CdSe (zincblende and wurtzite not distinguished, 300 K) | experimental | electron mass 0.13 m_e
SiC (α, wurtzite) | experimental | electron mass 0.6 m_e